Reported measurements

compound	Vickers hardness (measured) [kgf/mm²]
VC (HV 0.05 microhardness)	2900
Rh (fcc, annealed)	101
Pt0.916W0.084 (annealed)	180
Fe83B17 (amorphous, metallic glass, 0.05 load)	1050
ZrN (film, 200 gf load, indent measured by SEM, 11 um reactively sputtered coating)	2663
SiC (microhardness, load-dependent, approximate guide value)	3500
SiC (HV1, typical mean value)	3500
V2O3 (R-3c, corundum structure, microhardness)	1850
Pd (fcc, as-cast)	44
Mg (polycrystal, microhardness, conventionally sintered, extruded 20.25:1 at 250 C)	37
TaC (Fm-3m, NaCl type)	1601
Ru (annealed pure metal)	360
Zr (annealed)	180
Nd (polycrystal, approximate, evaluated value, 298 K)	35
Bi2S3 (bismuthinite, natural mineral, mean)	107
Y3Fe5O12 (Ia-3d, (111) face, garnet)	1200
Rh (film, fcc, as electroplated)	800
Pb (Fm-3m, fcc)	3.9
BN (film, cubic, 1 um film on high-speed steel, ion-beam-assisted deposition)	5000
W2B5	2650
Ti65Co30B5 (amorphous, melt-quenched amorphous alloy)	540
UIn0.6Ni4.4 (F-43m, UNi5 type)	638
AlN (film, aerosol-deposited at room temperature, unannealed)	1470
Al2O3 (ceramic, α)	1500
CaCO3 (R-3c, calcite)	172
Y (hcp, 10 kg load)	41
CaSO4(H2O)2 (gypsum)	50
C (polycrystal, diamond, sintered)	7000
FeTiO3 (ilmenite, 100 g load, mean value, natural mineral)	611
Ni0.793W0.207 (film, electrodeposited, annealed 24 h at 723 K, 9.0 nm grains)	962
FeO(OH) (Pnma, goethite, mean for natural mineral, range 525-824)	659
VC0.8 (film, 50 g load)	1924